| compound | Seebeck coefficient [μV/K], experimental |
|---|---|
| Ce (100 K) | 13.6 |
| W (150 K) | -2.45 |
| La0.1Co4Sb12 (2.3e+20 carriers per cm³, filled skutterudite, nominal filling, 4.9% void occupancy found) | -152 |
| Ni (273 K) | -16.8 |
| Y (older Pb reference scale, along c, 150 K) | -4.5 |
| Co3S4 (Fd-3m, spinel, 298 K) | 4.8 |
| Os (orientation average, 273 K) | -4 |
| Be5B | 1.6 |
| Fe (electrodeposited interconnected nanowire network, 298 K) | 15 |
| Ni (mean over range; scale has Pb near zero, 273 to 373 K) | -20.8 |
| NbB2 (arc-melted, 300 K) | -3.7 |
| Au (older Pb reference scale, 100 K) | 0.82 |